Experimental results

[experimental] Ca5Si6O16(OH)2(H2O)2 (riversideite, true C-centred cell, heated natural plombierite): unit cell = a = 11.142 Å, b = 7.282 Å, c = 18.79 Å
[experimental] BaTiO3 (orthorhombic, below 5 C): unit cell = a = 5.667 Å, b = 5.681 Å, c = 3.989 Å
[experimental] Ni3Al: unit cell = a = 3.568 Å
[experimental] Ne (fcc): unit cell = a = 4.46 Å
[experimental] Ni2PSn (Ni2PSn type, annealed at 700 °C, in Ni-P-Sn multiphase sample): unit cell = c = 5.089 Å
[experimental] Tl6SeI4 (P4/mnc): unit cell = a = 9.18 Å, c = 9.68 Å
[experimental] Fe3C (oP16): unit cell = a = 5.09 Å
[experimental] Cs3Bi2Cl9 (P-3m1, trigonal high-temperature modification, 298 K): unit cell = a = 7.671 Å, c = 9.458 Å
[experimental] La1.5Sr0.5NiO4 (I4/mmm, powder): unit cell = a = 3.814 Å, c = 12.74 Å
[experimental] Mg2Hg2SF6 (cubic): unit cell = a = 10.697 Å
[experimental] MnO (cF8): unit cell = a = 4.45 Å
[experimental] Fe2.73Al0.27O4 (Fd-3m, powder, spinel, crystallite size 320 nm): unit cell = a = 8.367 Å